Laboratory data

formula & method & heat of fusion [kJ/mol] \\
\hline
As2Te3 & experiment & 46 \\
SiH4 & experiment & 0.7 \\
TiO2 (tetragonal (γ)) & experiment & 66.94 \\
CaH2 & experiment & 22 \\
Hg2Na & experiment & 26 \\
SO3 (β) & experiment & 10.33 \\
H2O (ice) & experiment & 6.02 \\
Zr & experiment & 20.1 \\